Experimental results

Ti3Si0.75Ge0.25C2 (polycrystal, asymptotic value at high load) by measurement -> Vickers hardness 2.5 GPa
Al2O3 (ceramic, α, hot isostatically pressed, >99.9% dense, 0.5 um grains, 0.03 wt% MgO) by measurement -> Vickers hardness 20 GPa